NaCl (intrinsic dielectric strength) by measurement -> breakdown field 1.497 MV/cm
Y2O3 (film) by measurement -> breakdown field 4 MV/cm
SiO2 (amorphous, film, CVD from SiH4 + O2 at 450 C) by measurement -> breakdown field 8 MV/cm
Ga2O3 (film, monoclinic, polycrystalline, dry thermal oxide on GaN) by measurement -> breakdown field 0.2 MV/cm